Researchers measured Al2O3 (approximate) and found that its linear thermal expansion coefficient is 8 10⁻⁶/K.
When AlN (ceramic, >99.5% pure, 293 to 673 K) is measured, the linear thermal expansion coefficient is 4.4 10⁻⁶/K.
Researchers measured Mg2Al4Si5O18 (ceramic, cordierite, bulk density 2.3 g/cm3, 0-1% water absorption, 298 to 973 K) and found that its linear thermal expansion coefficient is 3.3 10⁻⁶/K.
When Ca3(VO4)2 (R3c, II, trigonal, along a, 293 K) is measured, the linear thermal expansion coefficient is 12.9 10⁻⁶/K.
Researchers measured CoSb (300 K) and found that its linear thermal expansion coefficient is 12.5 10⁻⁶/K.
When Fe (high purity iron, 273 to 573 K) is measured, the linear thermal expansion coefficient is 12.7 10⁻⁶/K.
Researchers measured Ti (polycrystal, alpha, commercial purity, 99.5% Ti, 298 to 366 K) and found that its linear thermal expansion coefficient is 8.64 10⁻⁶/K.
When SiO2 (α-quartz, first-order coefficient of quadratic expansion, along c) is measured, the linear thermal expansion coefficient is 7.48 10⁻⁶/K.